- HoMo6S8 (Chevrel phase, superconductivity suppressed below 0.69 K by ferromagnetic order): superconducting temperature (lab-measured) 1.2 K